Reported measurements

- SrF2 (Fm-3m, fluorite, intrinsic, for Sr): activation energy of diffusion (lab-measured) 4.3 eV
- V (bcc, dilute limit, for D): activation energy of diffusion (lab-measured) 0.073 eV